## Nb0.67Ti0.33 (at 1000 nm, annealed 7 h at 1200 C)
Lab-measured results
refractive index: 2.1

## KH2PO4 (at 546.1 nm, approximate value, in the basal plane, 298 K)
Lab-measured results
refractive index: 1.5

## TeO2 (orthorhombic (tellurite), least principal value)
Lab-measured results
refractive index: 2

## SnO2
Lab-measured results
refractive index: 2

## MgSO3(H2O)6 (at 589 nm, hexagonal, in the basal plane)
Lab-measured results
refractive index: 1.5

## Zn3(PO4)2(H2O)4 (Pnma, at 589 nm, hopeite, least principal value)
Lab-measured results
refractive index: 1.6

## Co (at 650 nm)
Lab-measured results
refractive index: 2.4

## Ag3AsS3 (proustite, typical value, along c)
Lab-measured results
refractive index: 2.7

## Ta2O5 (amorphous, film, at 500 nm, ion-beam sputtered, annealed at 200 C)
Lab-measured results
refractive index: 2.1

## CaMgPO4F (at 589 nm, isokite, natural mineral, about 1.6 wt% SrO, greatest principal value)
Lab-measured results
refractive index: 1.6

## (Na3PO4(H2O)12)5NaOH (at 589 nm, along c)
Lab-measured results
refractive index: 1.5

## Pt(NH3)2Cl2 (isomer with NH3 trans to Cl, least principal value)
Lab-measured results
refractive index: 1.7

## TlAl(SO4)2(H2O)12 (at 589 nm)
Lab-measured results
refractive index: 1.5

## Ag (at 750 nm)
Lab-measured results
refractive index: 0.08

## InSb (amorphous, film, zero-frequency limit, electronic part only, 298 K)
Lab-measured results
refractive index: 4.5

## Mn2Al4O3(SiO3)5 (at 589 nm, greatest principal value)
Lab-measured results
refractive index: 1.6

## CaY2(CO3)4(H2O)6 (at 589 nm, kimuraite-(Y), natural mineral, Y 75% of rare earths, middle principal value)
Lab-measured results
refractive index: 1.6

## KF(HF)2 (at 589 nm, greatest principal value)
Lab-measured results
refractive index: 1.3

## Li2Si2O5 (at 589 nm, greatest principal value)
Lab-measured results
refractive index: 1.6

## Ca2SiO4 (at 589 nm, α, along c)
Lab-measured results
refractive index: 1.7

## CuCl (at 589 nm, nantokite, cubic)
Lab-measured results
refractive index: 1.9

## ZnS (at 1400 nm, hexagonal, along c)
Lab-measured results
refractive index: 2.3

## NaF (at 589 nm, villiaumite)
Lab-measured results
refractive index: 1.3

## Na3Sc(SO4)3(H2O)5 (at 589 nm, crystals reported as optically biaxial, greatest principal value)
Lab-measured results
refractive index: 1.5